Laboratory data

Fe (cubic, 0 K) | measured | saturation magnetisation 2.19 T
Fe (Im-3m, bcc) | measured | saturation magnetisation 2.155 T